Measurements on TlBa2Ca2Cu3O9 (Tl-1223, self-flux grown, nominal oxygen content) yield a superconducting temperature of 117 K.

By experiment, one obtains for YBa2Cu3O7 (film, oxygen content 7-δ, δ not stated; unirradiated epitaxial film) a superconducting temperature of 91 K.

By experiment, one obtains for Sc0.1675Zr0.1675Nb0.1675Ta0.1675Rh0.165Pd0.165 (Pm-3m, CsCl-type) a superconducting temperature of 3.2 K.

By experiment, one obtains for V3Ga0.9Sn0.1 (Pm-3n, beta-W, approximate) a superconducting temperature of 11 K.

Measurements on LuMo6S8 yield a superconducting temperature of 2.1 K.

Measurements on LaPtBN yield a superconducting temperature of 6.7 K.

Measurements on Nb3Sn yield a superconducting temperature of 18 K.

By experiment, one obtains for Tl (hexagonal) a superconducting temperature of 2.4 K.

Measurements on HgBa2Ca3Cu4O10 (P4/mmm, nominal oxygen content) yield a superconducting temperature of 126 K.

By experiment, one obtains for ErRh4B4 (upper transition, re-entrant superconductor) a superconducting temperature of 8.6 K.

Measurements on Pd2SnYb (Fm-3m, D0_3 (BiF3 type)) yield a superconducting temperature of 1.8 K.

By experiment, one obtains for B4Rh4Th (B4CeCo4 type (tP18)) a superconducting temperature of 4.3 K.

By experiment, one obtains for La2CuO4.1 a superconducting temperature of 42 K.

By experiment, one obtains for Nb0.753Ge0.247 (Pm-3n, film, A15, onset) a superconducting temperature of 21 K.

By experiment, one obtains for Nb (crystalline) a superconducting temperature of 9.2 K.

Measurements on Tc (hexagonal) yield a superconducting temperature of 7.8 K.

By experiment, one obtains for GaMo3 a superconducting temperature of 0.76 K.

By experiment, one obtains for LaBa2Cu3O7 (orthorhombic 1-2-3, zero resistance) a superconducting temperature of 92 K.

By experiment, one obtains for NbN (wires) a superconducting temperature of 16 K.

By experiment, one obtains for CeCu2Si2 (A/S-type crystal, zero resistance, zero field) a superconducting temperature of 0.78 K.

Measurements on SrFe0.875Co0.125AsF (P4/nmm, ZrCuSiAs structure, approximate) yield a superconducting temperature of 4 K.

By experiment, one obtains for HoBa2Cu4O8 (powder, A-centered orthorhombic, onset) a superconducting temperature of 80 K.

Measurements on YbMo6S8 (R-3, Chevrel phase, rhombohedral) yield a superconducting temperature of 9.1 K.

By experiment, one obtains for PdSb2 (C2) a superconducting temperature of 1.2 K.